Reported measurements

Measurements on CdS (with ZnSe, ZnSe's edge is higher) yield a size of the valence band offset of 0.52 eV.

By experiment, one obtains for ZrO2 (film, ZrO2 by atomic layer deposition, with GaN, GaN's edge is higher) a size of the valence band offset of 1 eV.

By experiment, one obtains for CuInSe2 ((011) face, chalcopyrite, CdS deposited at room temperature, non-reactive interface, with CdS, 298 K) a size of the valence band offset of 0.8 eV.

Measurements on SnO2 (with ZnO) yield a size of the valence band offset of 0 eV.

Measurements on Si (thermally oxidised Si; varies about 0.2 eV with oxidation and orientation, with SiO2, Si's edge is higher) yield a size of the valence band offset of 4.5 eV.

By experiment, one obtains for Lu2O3 (film, ALD film, with Ge, Ge's edge is higher) a size of the valence band offset of 2.9 eV.

Measurements on GaAs (summary of experimental conduction and valence offset data, with AlAs, GaAs's edge is higher) yield a size of the valence band offset of 0.45 eV.

Measurements on ZnSe (Zn-rich interface, with BeTe) yield a size of the valence band offset of 1.26 eV.